Values from experiment

formula & method & unit cell \\
\hline
SnBi2Te4 (hexagonal, tetradymite-like layered) & experiment & c = 41.623 Å \\
AgCe5S8 (I-43d, Th3P4 type) & experiment & a = 8.623 Å \\